Laboratory data

According to lab measurements, K (solid at its melting point) has a thermal conductivity of 98.5 W/(m K). According to lab measurements, Fe (673 K) has a thermal conductivity of 48.9 W/(m K). According to lab measurements, KAlSi3O8 (orthoclase, 293 K) has a thermal conductivity of 2.4 W/(m K). In the laboratory, Ti (173 K) shows a thermal conductivity of 26.11 W/(m K). According to lab measurements, Ta2AlC (211 MAX phase, 298 K) has a thermal conductivity of 28.4 W/(m K). According to lab measurements, ThO2 (Fm-3m, fluorite, 673 K) has a thermal conductivity of 6.69 W/(m K). According to lab measurements, Cd (250 K) has a thermal conductivity of 98 W/(m K). According to lab measurements, HfB2 (673 K) has a thermal conductivity of 75 W/(m K). According to lab measurements, Zr (P63/mmc, hcp) has a thermal conductivity of 22.6 W/(m K). In the laboratory, NaF (polycrystal, pressed at 8,000 atm, 273 K) shows a thermal conductivity of 10.5 W/(m K). According to lab measurements, Pt (fcc) has a thermal conductivity of 69.9 W/(m K). According to lab measurements, Ti (273 to 373 K) has a thermal conductivity of 15.1 W/(m K). According to lab measurements, Si3N4 (ceramic, hot isostatically pressed, 99-100% dense, contains sintering aids) has a thermal conductivity of 22 W/(m K). According to lab measurements, TaN (ε, hexagonal B35) has a thermal conductivity of 9.54 W/(m K). According to lab measurements, TiC has a thermal conductivity of 35 W/(m K). According to lab measurements, Al73Mn27 (T-phase, 298 K) has a thermal conductivity of 2.69 W/(m K). In the laboratory, BeO (ceramic, typical technical grade) shows a thermal conductivity of 210 W/(m K). In the laboratory, Cu0.903Zn0.097 (873 K) shows a thermal conductivity of 195.38 W/(m K). In the laboratory, BiSbTe3 (ceramic, p-type, PbI2-doped, sintered, 350 K) shows a thermal conductivity of 1.4 W/(m K). In the laboratory, Ni (373 K) shows a thermal conductivity of 83.7 W/(m K). According to lab measurements, VSi2 (293 K) has a thermal conductivity of 25 W/(m K). According to lab measurements, Al has a thermal conductivity of 238.46 W/(m K). According to lab measurements, C (Fd-3m, diamond, 76 K) has a thermal conductivity of 14200 W/(m K). In the laboratory, Zn (273 K) shows a thermal conductivity of 127 W/(m K). In the laboratory, MoSi2 (293 K) shows a thermal conductivity of 48.74 W/(m K). In the laboratory, Fe (298 K) shows a thermal conductivity of 75.47 W/(m K). According to lab measurements, Mo (290 K) has a thermal conductivity of 141.9 W/(m K). In the laboratory, CaCO3 (R-3c, calcite, in the basal plane, 194 K) shows a thermal conductivity of 6.5 W/(m K). In the laboratory, WTaVTiCr (298 K) shows a thermal conductivity of 13.8 W/(m K). According to lab measurements, TaN (hexagonal) has a thermal conductivity of 7.8 W/(m K). According to lab measurements, UO2 (typical value, 873.2 K) has a thermal conductivity of 4 W/(m K). In the laboratory, Cu (99.9% purity, 373 K) shows a thermal conductivity of 377 W/(m K).